Laboratory data

KTaO3 (Pm-3m, perovskite, cubic, Ca-doped sample, electroreflectance) by measurement -> band gap 3.6 eV
BiOCl (P4/nmm, matlockite (PbFCl type), indirect) by measurement -> band gap 3.5 eV
GaAs (bulk) by measurement -> band gap 1.4 eV
Pb5Sb4S11 (boulangerite) by measurement -> band gap 1.3 eV
ZnO (P63mc, zincite (wurtzite), direct, 0 K) by measurement -> band gap 3.4 eV
InP (298 K) by measurement -> band gap 1.3 eV
Si (indirect, 77 K) by measurement -> band gap 1.2 eV
CdGa2S4 (I-4, film, direct, optical absorption) by measurement -> band gap 3.5 eV
Si (approximate, rounded value) by measurement -> band gap 1.0 eV
K0.33MoO3 (red bronze) by measurement -> band gap 0.5 eV
Bi2S3 (film, n-type) by measurement -> band gap 1.5 eV
Zn0.8Mg0.2S0.26Se0.74 (N-doped, lattice matched to GaAs) by measurement -> band gap 3.1 eV